| compound | density [g/cm³], measured |
|---|---|
| PdBiSe (padmaite) | 9.9 |
| CdGa2S4 (I-4, defect chalcopyrite) | 4 |
| AcF3 (P-3c1, LaF3 type) | 7.9 |
| Ca9Si6O18H2(OH)8(H2O)6 (jennite, natural, Fuka specimen) | 2.3 |
| CaMg(CO3)2 (R-3, dolomite, given as specific gravity) | 2.9 |
| Sc2S3 | 2.9 |
| Te (metallic, 298 K) | 6.2 |
| Fe2SiO4 (fayalite, 298 K) | 4.4 |
| CaBi2O2(CO3)2 (beyerite) | 6.5 |
| TiO2 (tetragonal, 298 K) | 4.2 |
| FeTa2O6 (ferrotantalite, orthorhombic, specific gravity of mineral) | 8.2 |
| Sn2OSO4 (calculated from X-ray cell) | 4.3 |
| (UF4)2(H2O)5 (Pnma, orthorhombic) | 4.7 |
| CdSb | 6.7 |
| CuS (P63/mmc, covellite, natural, 0.05% Fe, 0.07% silica) | 4.7 |
| K2CrO4 (329.8 K) | 2.7 |